Mg2SiO4 (olivine) by measurement -> shear modulus 82 GPa
Be3Al2Si6O18 (beryl, Voigt-Reuss-Hill average, 298 K) by measurement -> shear modulus 79 GPa
Tm by measurement -> shear modulus 30 GPa
Cu (polycrystal) by measurement -> shear modulus 44 GPa
Sc2O3 (cubic, 293 K) by measurement -> shear modulus 90 GPa
SiO2 (amorphous, fibre) by measurement -> shear modulus 28 GPa
Mg (P63/mmc, hcp, torsion modulus, in the basal plane) by measurement -> shear modulus 17 GPa
Mg (300 K) by measurement -> shear modulus 17 GPa
W (298 K) by measurement -> shear modulus 155 GPa
Co by measurement -> shear modulus 76 GPa
Pb (Fm-3m, fcc) by measurement -> shear modulus 5.5 GPa
MgAl2O4 (750 K) by measurement -> shear modulus 103 GPa
(SnS)1.2(TiS2)2 (polycrystal, textured, intralayer shear, from faster transverse mode, in the basal plane) by measurement -> shear modulus 21 GPa
Ti (polycrystal, alpha, commercially pure) by measurement -> shear modulus 45 GPa
Ru (P63/mmc, hcp) by measurement -> shear modulus 173 GPa
NaI by measurement -> shear modulus 8.4 GPa
Al (Fm-3m, fcc) by measurement -> shear modulus 26 GPa
Mo (Hill average from single-crystal stiffnesses, 180 K) by measurement -> shear modulus 125 GPa
Sn (polycrystal) by measurement -> shear modulus 17 GPa
Mg (typical commercial-purity value) by measurement -> shear modulus 16 GPa
CaCO3 (calcite, Voigt-Reuss-Hill average, 298 K) by measurement -> shear modulus 32 GPa
Pd by measurement -> shear modulus 41 GPa
(BiS)1.2(TiS2)2 (polycrystal, G2, intralayer shear, from VT2 and density, textured polycrystal, in the basal plane) by measurement -> shear modulus 13 GPa
BaF2 (polycrystal, cubic, polycrystal average from single-crystal data, 293 K) by measurement -> shear modulus 25 GPa